Reported measurements

Task: give the experimental result for Sn (I41/amd, β (white tin), along c, 73 K).
Answer: linear thermal expansion coefficient 21.3 10⁻⁶/K

Task: give the experimental result for Ca5(PO4)3F (apatite, along a, 298 to 1100 K).
Answer: linear thermal expansion coefficient 11 10⁻⁶/K

Q: What linear thermal expansion coefficient has been measured for Mn3C (orthorhombic)?
A: 7 10⁻⁶/K.

Task: give the experimental result for GaSb (polycrystal, 84 K).
Answer: linear thermal expansion coefficient 2.24 10⁻⁶/K

Q: What linear thermal expansion coefficient has been measured for MoAlSi (TaSi2 type, mean up to 800 C, along a)?
A: 8.9 10⁻⁶/K.

Q: What linear thermal expansion coefficient has been measured for Al2O3 (R-3c, corundum, along c)?
A: 5.31 10⁻⁶/K.

Q: What linear thermal expansion coefficient has been measured for Pd (273 to 973 K)?
A: 13.3 10⁻⁶/K.

Q: What linear thermal expansion coefficient has been measured for ZnSe (polycrystal, hot-pressed)?
A: 8 10⁻⁶/K.

Q: What linear thermal expansion coefficient has been measured for Sn (polycrystal, 298 to 473 K)?
A: 24 10⁻⁶/K.

Q: What linear thermal expansion coefficient has been measured for ZnSe (300 K)?
A: 7.14 10⁻⁶/K.

Q: What linear thermal expansion coefficient has been measured for Sc (in the basal plane, 293 K)?
A: 8 10⁻⁶/K.

Q: What linear thermal expansion coefficient has been measured for NbB (1300 to 2300 K)?
A: 13.4 10⁻⁶/K.

Task: give the experimental result for TlCl (288 to 333 K).
Answer: linear thermal expansion coefficient 54.6 10⁻⁶/K

Task: give the experimental result for Ta2AlC.
Answer: linear thermal expansion coefficient 8 10⁻⁶/K

Task: give the experimental result for Ga (α, along a).
Answer: linear thermal expansion coefficient 11.5 10⁻⁶/K

Q: What linear thermal expansion coefficient has been measured for Mg (in the basal plane, 293 K)?
A: 24 10⁻⁶/K.